Values from experiment

Task: give the experimental result for I2Mo6S6 (Chevrel, PbMo6S8 type).
Answer: superconducting temperature 14 K

Task: give the experimental result for Cr3Os.
Answer: superconducting temperature 4.03 K

Q: What superconducting temperature has been measured for Ba8Si46 (Pm-3n, polycrystal, type I clathrate, nominal composition, possibly Ba deficient)?
A: 8 K.

Task: give the experimental result for V3Si (Pm-3n, polycrystal, A15, Si-poor V3Si, sample contains parasitic second phase).
Answer: superconducting temperature 17.1 K